When Zn (373 K) is measured, the thermal conductivity is 117 W/(m K).

When As2S3 (amorphous) is measured, the thermal conductivity is 0.37 W/(m K).

When In (273 to 373 K) is measured, the thermal conductivity is 82 W/(m K).

Researchers measured C (graphite, along c, 300 K) and found that its thermal conductivity is 5.7 W/(m K).